Reported measurements

Experiment gives Ni (polycrystal, 99.5% commercial purity) a Poisson's ratio of 0.31.

Experiments find that Fe (polycrystal, rod, 291 K) has a Poisson's ratio of 0.28.

Experiment gives SiO2 (amorphous, fully densified silica glass) a Poisson's ratio of 0.22.

Experiments find that Zr (298 K) has a Poisson's ratio of 0.35.

Experiments find that Cu (297 K) has a Poisson's ratio of 0.3501.

Experiments find that Be2C (ceramic, hot pressed, 92% dense, 90-96% pure, 298 K) has a Poisson's ratio of 0.1.

Experiment gives SiO2 (amorphous, fused quartz, 293 K) a Poisson's ratio of 0.17.

Experiment gives Hf a Poisson's ratio of 0.289.